compound, source, static permittivity
S (along principal axis 1 (smallest of three)), experimental, 3.6
"BN (ceramic, hexagonal, hot-pressed, at 1 MHz, 753 K)", experimental, 4.25
"TlI (at 100 kHz, 298 K)", experimental, 21.8
"SiO2 (amorphous, fused quartz, at 100 MHz, 298 K)", experimental, 3.8
"LaGaO3 (Pnma, orthorhombic, 298 K)", experimental, 25
"Ca0.7Nd0.3Ti0.7Al0.3O3 (ceramic, rhombic perovskite, microwave)", experimental, 43.5
NaBr, experimental, 6.28
"Pb(Zr0.52Ti0.48)O3 (film, 1 um film, 298 K)", experimental, 1400
"Pb(Zn0.3183Nb0.6367Ti0.045)O3 (Fe-doped, after poling, approximate (5000-7000), along [001], 298 K)", experimental, 6000
"TiO2 (P42/mnm, rutile, weighted mean over directions)", experimental, 114
"Sr2AlNbO6 (ceramic, at 8.3 GHz, sintered in oxygen)", experimental, 19
"Yb2BaCu0.75Zn0.25O5 (ceramic, at microwave frequency)", experimental, 11.7
"SrCO3 (strontianite, mineral, radio to microwave frequency)", experimental, 7
Sr6Ta2O11, experimental, 14.3
"La5Zn0.5Ti3.5O15 (ceramic, microwave frequency)", experimental, 37.7
"CdSe (P63mc, wurtzite, 300 K)", experimental, 10.6
"ErTiTaO6 (ceramic, euxenite, at microwave frequency)", experimental, 20.6
"SrLa4Ti4O15 (ceramic, at 4.15 GHz)", experimental, 43.8
"CaLa3.5Nd0.5Ti4O15 (ceramic, microwave frequency)", experimental, 43.4
"Al2O3 (ceramic, alumina circuit substrate, microwave)", experimental, 9.9
"PbNb2O6 (ceramic, poled ceramic, depends on exact composition)", experimental, 225
"(NH4)2BeF4 (at 100 kHz, along b, 123 K)", experimental, 7.8
EuO, experimental, 24
"SiO2 (amorphous, at 6 GHz, cylindrical cavity, 298 K)", experimental, 3.77
K0.475Na0.475Li0.05NbO3 (at 1 kHz), experimental, 259
"BaLa4Ti4O15 (P-3c1, ceramic, hexagonal perovskite, at microwave frequency)", experimental, 46
"ZnO (hexagonal (6mm), in the basal plane)", experimental, 9.16
"Ta2O5 (amorphous, film, approximate, ALD film grown at 325 C)", experimental, 25
"Ba4(Sm0.95Bi0.05)9.333Ti18O54 (ceramic, microwave frequency)", experimental, 82.3
"MgWO4 (ceramic, microwave frequency, sintered at 1050 C)", experimental, 13.5
"Ba4.2(Sm0.9La0.1)9.2Ti18O54 (ceramic, at microwave frequency)", experimental, 84
"(CaTiO3)0.73(NdAlO3)0.27 (ceramic, perovskite, at microwave frequency)", experimental, 45